According to lab measurements, Mn0.778Ge0.201Fe0.021 (annealed) has a Néel temperature of 373 K.

In the laboratory, Ba0.5Sr1.5Zn2Fe12O22 (Y-type hexaferrite, onset of spiral spin order, approximate) shows a Néel temperature of 326 K.

In the laboratory, CaMnO3 (Pnma, orthorhombic perovskite) shows a Néel temperature of 123 K.

According to lab measurements, PrBa2Cu3O7 (Pr sublattice ordering, oxygenated, nominal oxygen content, for Pr) has a Néel temperature of 18 K.

According to lab measurements, CaMn7O12 (trigonal quadruple perovskite, helical order) has a Néel temperature of 90 K.

According to lab measurements, SmBa2Cu3O7 (oxygen content 7-x) has a Néel temperature of 0.6 K.

According to lab measurements, KFe3(SO4)2(OH)6 (R-3m, jarosite) has a Néel temperature of 65 K.

In the laboratory, NiO (approximate value) shows a Néel temperature of 525 K.

In the laboratory, Dy (onset of helical order) shows a Néel temperature of 179 K.

In the laboratory, Sm (upper of two magnetic transitions) shows a Néel temperature of 105 K.

According to lab measurements, KFeO2 has a Néel temperature of 983 K.

According to lab measurements, Er3Cu4Si4 (Immm, powder, Gd3Cu4Ge4 type, Er(2d) sublattice) has a Néel temperature of 14 K.

In the laboratory, CeMg3 (Fm-3m, BiF3 type) shows a Néel temperature of 2.6 K.

In the laboratory, CeSb (NaCl type) shows a Néel temperature of 16 K.

In the laboratory, FeTe2.10 (approximate) shows a Néel temperature of 85 K.

In the laboratory, Tb2O2SO4 (powder) shows a Néel temperature of 3.92 K.

According to lab measurements, NdB6 (Pm-3m, CaB6 type) has a Néel temperature of 8.6 K.

In the laboratory, GdMn2Ge2 (I4/mmm, ThCr2Si2 type, Mn sublattice, antiferromagnetic above 97 K) shows a Néel temperature of 365 K.

According to lab measurements, MnTiO3 (R-3, ilmenite) has a Néel temperature of 63.5 K.

According to lab measurements, Cd2Ru2O7 (pyrochlore) has a Néel temperature of 85 K.

In the laboratory, GdAu shows a Néel temperature of 31 K.

According to lab measurements, KNiF3 has a Néel temperature of 250 K.

According to lab measurements, UAs2 (P4/nmm, Cu2Sb type, heat capacity maximum) has a Néel temperature of 272.2 K.

According to lab measurements, PuSb2 (Cmce, LaSb2 type) has a Néel temperature of 21 K.